Measured properties

Ti (α, hexagonal) was studied experimentally, and its density equals 4.5 g/cm³.
As measured, W2C is found to have a density of 17 g/cm³.